Experimental results

| compound | standard entropy [J/(mol K)], measured |
|---|---|
| Na3VO4 (298 K) | 190 |
| V2O3 (karelianite, 298 K) | 98 |